Values from experiment

By experiment, one obtains for MgB4 a density of 2.495 g/cm³.